AgTmTe2 (trigonal, CuScS2 type) by measurement -> unit cell a = 4.288 Å, c = 6.99 Å
(SeCl3)(AlCl4) (triclinic) by measurement -> unit cell a = 9.87 Å, b = 8.27 Å, c = 9.83 Å
(NH4)2MoCl5(H2O) by measurement -> unit cell a = 13.86 Å, b = 9.944 Å, c = 7.133 Å
Gd4Si3S12 (monoclinic) by measurement -> unit cell a = 9.867 Å, b = 10.997 Å, c = 16.462 Å
Cs0.1WO2.9F0.1 (hexagonal) by measurement -> unit cell a = 7.4 Å, c = 7.6 Å
Ba0.7Sr0.3TiO3 (ceramic, tetragonal perovskite, 298 K) by measurement -> unit cell a = 3.968 Å, c = 3.974 Å
FePS3 (FePS3 type) by measurement -> unit cell b = 10.28 Å
Pr0.97Mn1.03O3.03 (powder, 298 K) by measurement -> unit cell a = 5.445 Å, b = 5.766 Å, c = 7.592 Å
Tl2Ca2Ba2Cu3O10 (rounded value) by measurement -> unit cell c = 36 Å
In (face-centered tetragonal, face-centred tetragonal cell) by measurement -> unit cell a = 4.556 Å, c = 4.934 Å
PrNi2B2C (I4/mmm, 298 K) by measurement -> unit cell c = 10.033 Å
Na2ZnSi2O6 (chkalovite type) by measurement -> unit cell a = 21.54 Å, b = 7.139 Å, c = 7.413 Å